Values from experiment

composition, source, Young's modulus [GPa]
"SiC (ceramic, pressureless sintered, with sintering additives)", measured, 410
Al2O3 (density 3.88 g/cm3), measured, 353
Rb (bcc), measured, 2.4
Cu (bonding wire), measured, 120
"Li0.12Na0.88TaO3 (Pnma, ceramic, orthorhombic Pbnm, conventional ceramic)", measured, 97
"Fe80Si10B10 (amorphous, melt-spun wire)", measured, 158
"Al2O3 (ceramic, dense)", measured, 410
"Mg2Si (Fm-3m, antifluorite)", measured, 120
MnSi1.73, measured, 160
Be (fiber), measured, 320
Pt (298 K), measured, 176
"PbTe (polycrystal, cubic, 293 K)", measured, 56